Reported measurements

Measurements on TiO2 (ceramic, 3-7% porosity, 1273 K) yield a thermal conductivity of 3.3 W/(m K).

Measurements on Al2O3 (1273 K) yield a thermal conductivity of 5.86 W/(m K).

Measurements on Bi (along c, 298 K) yield a thermal conductivity of 5.4 W/(m K).

By experiment, one obtains for Zn (373 K) a thermal conductivity of 109.9 W/(m K).